Experimental results

By experiment, one obtains for Ba8Ga16Ge30 (clathrate) a longitudinal speed of sound of 4100 m/s.
Measurements on Fe3O4 (Fd-3m, magnetite, inverse spinel, isotropic average from single-crystal constants) yield a longitudinal speed of sound of 7160 m/s.
Measurements on Al63Cu25Fe12 (icosahedral quasicrystal) yield a longitudinal speed of sound of 7700 m/s.